Experimental results

Measurements on EuS (Fm-3m, rocksalt) yield a Curie temperature of 16.4 K.

Measurements on CrBr3 (from scaling fit to critical-region magnetisation data) yield a Curie temperature of 32.841 K.

By experiment, one obtains for GaCMn3 (perovskite) a Curie temperature of 246 K.

Measurements on RbNiF3 yield a Curie temperature of 139 K.

Measurements on Gd (monolayer, one-monolayer Gd(0001) on W(110)) yield a Curie temperature of 271 K.

By experiment, one obtains for Yb3Fe5O12 a Curie temperature of 548 K.

Measurements on HoFeNi4 yield a Curie temperature of 434 K.

Measurements on TbRuB2 (Pnma) yield a Curie temperature of 49 K.

By experiment, one obtains for ErOs2 a Curie temperature of 3 K.

By experiment, one obtains for Fe (crystalline) a Curie temperature of 1043 K.

Measurements on Tb (polycrystal, helical to ferromagnetic, at 50 Oe) yield a Curie temperature of 220.8 K.

Measurements on Au4Mn0.6Cr0.4 (approximate) yield a Curie temperature of 250 K.

By experiment, one obtains for Dy (hexagonal, helical antiferromagnetic to ferromagnetic transition) a Curie temperature of 87 K.

Measurements on Ba1.0Sr1.0Zn2Fe12O22 yield a Curie temperature of 333 K.

Measurements on Au0.83Fe0.17 (inhomogeneous ferromagnet, random alloy) yield a Curie temperature of 132 K.

By experiment, one obtains for GdCo5 (P6/mmm, CaCu5 type) a Curie temperature of 1008 K.